compound	Young's modulus (experimental) [GPa]
Ti0.5Al0.5N (film, sputtered coating, approximate value, residual stress -1.5 GPa)	450
C (graphite, whisker, along fibre axis)	981
K	3.5
TiC (cubic)	451
Li	12
NiTi (austenite, approximate)	83
Ni (typical approximate value, possibly cold-worked)	210
Sr (α (fcc))	16
Ir (Fm-3m, A1 (fcc))	528
Sn (polycrystal, β, random orientation)	46
TiAl (γ, 298 K)	185
Al (commercial purity, >99% Al, 298 K)	70
B (fiber, 296 K)	420
Si (Fd-3m, diamond, along [111], 300 K)	185
Al2O3 (R-3c, α, whisker, vendor data)	441
Ir	528